Laboratory data

## MnAu (distorted CsCl type)
Lab-measured results
Néel temperature: 515 K

## NdBa2Cu2NbO8 (powder, Cu sublattice ordering, approximate)
Lab-measured results
Néel temperature: 375 K

## HoCoO3
Lab-measured results
Néel temperature: 2.4 K

## Nd0.8Y0.2MnO3 (polycrystal)
Lab-measured results
Néel temperature: 75 K